- LaGaO3 (orthorhombic perovskite, Pbnm): unit cell (experimental) a = 5.526 Å, b = 5.473 Å, c = 7.767 Å